Reported measurements

Cs (Debye fit near T/theta = 0.3, calorimetric) by measurement -> Debye temperature 45 K
Ta (limit at 0 K, calorimetric) by measurement -> Debye temperature 240 K